Measured properties

Experiment gives TeCl4 (C2/c, monoclinic, mean of three terminal bonds, for Te-Cl) a bond length of 2.311 Å.
Experiments find that VS (oP8, shortest V-V distance, for V-V) has a bond length of 2.95 Å.
Experiment gives CaH2 (Pnma, α, orthorhombic, seven nearest H neighbours, for Ca-H) a bond length of 2.32 Å.
Experiment gives Mg (A3, for Mg-Mg, 298 K) a bond length of 3.196 Å.
Experiments find that TiO2 (P42/mnm, rutile, for Ti-O) has a bond length of 1.96 Å.
Experiments find that Rb2MnCl4 (I4/mmm, K2NiF4 type, shorter of two Mn-Cl distances, for Mn-Cl) has a bond length of 2.5 Å.
Experiments find that PaBr4 (I41/amd, ThCl4 type, shorter of two Pa-Br distances, for Pa-Br) has a bond length of 2.83 Å.
Experiment gives FeO (Fm-3m, NaCl type, for Fe-O) a bond length of 2.153 Å.
Experiment gives AlO(OH) (diaspore, for Al-O) a bond length of 1.86 Å.
Experiments find that Nd0.8Sr0.2Mn0.7Co0.3O3 (Pnma, powder, orthorhombic perovskite, mixed Mn/Co site to O1, sol-gel sample, for Mn-O) has a bond length of 1.958 Å.
Experiments find that NbO2 (I41/a, low-temperature tetragonal (distorted rutile), Nb(1)-O(1'), for Nb-O) has a bond length of 2.1 Å.
Experiment gives Ba1.14Mo8O16 (Mo1-Mo2', regular cluster, for Mo-Mo) a bond length of 2.578 Å.
Experiments find that CaI2 (CdX2 type (layered), for Ca-I) has a bond length of 3.12 Å.
Experiment gives (NH4)2PdCl6 (Fm-3m, K2PtCl6 type, for Pd-Cl) a bond length of 2.3 Å.
Experiment gives VO2 (P21/c, monoclinic, shorter of two alternating V-V distances, for V-V) a bond length of 2.62 Å.
Experiment gives Ce (Fm-3m, A1 (fcc), high-density form made by cooling, for Ce-Ce, 80 K) a bond length of 3.41 Å.